Experimental results

| composition | unit cell, measured |
|---|---|
| Bi12GeO20 | a = 10.146 Å |
| Ca2SiO4 (P-3m1, powder, α, 1773 K) | a = 5.526 Å |
| Ca3Fe2TiO8 (powder, Pcm21 setting) | a = 5.527 Å, b = 11.212 Å, c = 5.437 Å |
| Cs2KTbF7 (cubic, (NH4)3ZrF7 type) | a = 9.525 Å |
| B12C3 | a = 5.6 Å, c = 12.12 Å |
| SnBi2Te4 (trigonal) | c = 41.606 Å |
| CaCO3 (P63/mmc, vaterite, proposed hexagonal subcell, P6_3/mmc) | a = 4.13 Å, c = 8.49 Å |
| Mn0.9Ge0.1Te (P63/mmc, NiAs type, 1148 K) | a = 4.222 Å |